Reported measurements

By experiment, one obtains for Hf3Ge (P42/n, Ti3P type) a unit cell of a = 10.92 Å, c = 5.42 Å. By experiment, one obtains for PbS (galena) a unit cell of a = 5.92 Å. By experiment, one obtains for GeAs (monoclinic) a unit cell of a = 22.124 Å, b = 3.777 Å, c = 9.448 Å. Measurements on Co (fcc, 298 K) yield a unit cell of a = 3.55 Å. Measurements on SnOF2 (cubic) yield a unit cell of a = 8.89 Å. Measurements on GdFe10.5V1.5 (I4/mmm, ThMn12 type) yield a unit cell of a = 8.524 Å, c = 4.778 Å. Measurements on Fe(NH3)6Br2 (Fm-3m, K2PtCl6 type (J1_1)) yield a unit cell of a = 10.49 Å. Measurements on HoRh4B4 (P42/nmc, CeCo4B4 type) yield a unit cell of a = 5.293 Å, c = 7.379 Å. Measurements on HgTb (Pm-3m, CsCl type, 298 K) yield a unit cell of a = 3.678 Å. By experiment, one obtains for NaReO4 (I41/a, scheelite type) a unit cell of a = 5.36 Å, c = 11.72 Å. By experiment, one obtains for SrRuO3 (orthorhombic) a unit cell of a = 5.537 Å, c = 5.573 Å. By experiment, one obtains for Al2Dy3 (P42/mnm, Al2Zr3 type) a unit cell of a = 8.17 Å, c = 7.54 Å. By experiment, one obtains for Ba(H2O)6I2 (P321) a unit cell of a = 8.9 Å, c = 4.6 Å. By experiment, one obtains for Y2Ni2Ga (Mo2NiB2 type) a unit cell of a = 5.381 Å, b = 8.329 Å, c = 4.177 Å. By experiment, one obtains for BaF2 (Fm-3m, fluorite type) a unit cell of a = 6.2 Å. By experiment, one obtains for Y2Cl3N (α) a unit cell of a = 12.761 Å, b = 6.676 Å, c = 6.1 Å. Measurements on V6Si5 (Ti6Ge5 type) yield a unit cell of a = 4.858 Å, b = 7.501 Å, c = 15.966 Å. Measurements on Ca2P2O7(H2O)2 (triclinic) yield a unit cell of a = 7.38 Å, b = 8.31 Å, c = 6.7 Å. Measurements on Np (β, high-temperature phase) yield a unit cell of a = 4.897 Å, c = 3.388 Å. By experiment, one obtains for RbN3 a unit cell of a = 6.36 Å. By experiment, one obtains for Nb2PdS6 a unit cell of a = 9.99 Å, b = 3.3 Å, c = 11.69 Å. By experiment, one obtains for ErFeO3 (orthorhombic) a unit cell of a = 5.267 Å, b = 5.581 Å, c = 7.593 Å. By experiment, one obtains for (ZrO2)0.92(Sc2O3)0.08 (Fm-3m, ceramic, cubic fluorite-type) a unit cell of a = 5.088 Å. Measurements on NdPt2Ge2 (I4/mmm, CeAl2Ga2 type) yield a unit cell of a = 4.38 Å, c = 9.865 Å.